Experiment gives TeO2 (tetragonal, Hill average from single-crystal constants, 298 K) a longitudinal speed of sound of 3.395 km/s. Experiment gives TiC (298 K) a longitudinal speed of sound of 10.03 km/s. Experiment gives H2O (ice, 90 K) a longitudinal speed of sound of 4.2 km/s. Experiments find that GaP has a longitudinal speed of sound of 6.33 km/s. Experiments find that Mg0.841Fe0.159SiO3 (orthopyroxene (bronzite), natural mineral, isotropic average) has a longitudinal speed of sound of 7.85 km/s. Experiment gives CaCO3 (R-3c, calcite, Hill average of single-crystal stiffnesses, 298 K) a longitudinal speed of sound of 6.647 km/s. Experiment gives Co2SiO4 (isotropic average from elastic moduli, 700 K) a longitudinal speed of sound of 6.86 km/s. Experiment gives MgAl2O4 (Fd-3m, spinel, natural ordered spinel, isotropic average from single-crystal elastic constants, 723 K) a longitudinal speed of sound of 9.743 km/s. Experiment gives BeO (P63mc, wurtzite, Hill average of single-crystal elastic constants, 298 K) a longitudinal speed of sound of 12.157 km/s. Experiments find that NaCl (Fm-3m, rock salt, Hill average of measured single-crystal constants, 297 K) has a longitudinal speed of sound of 4.528 km/s. Experiment gives NaCl (along [100]) a longitudinal speed of sound of 4.78 km/s. Experiments find that PbMoO4 has a longitudinal speed of sound of 3.66 km/s. Experiment gives CdGeAs2 a longitudinal speed of sound of 3.78 km/s. Experiment gives PbF2 (Fm-3m, fluorite, Hill average of single-crystal elastic constants, 298 K) a longitudinal speed of sound of 3.407 km/s. Experiment gives ZnS (cubic, along [110], 298 K) a longitudinal speed of sound of 5.5 km/s. Experiment gives SbSI (in the basal plane) a longitudinal speed of sound of 1.7 km/s.